Laboratory data

formula & method & melting point [°C] \\
\hline
P4O10 (R3c, trigonal, metastable modification) & experiment & 422 \\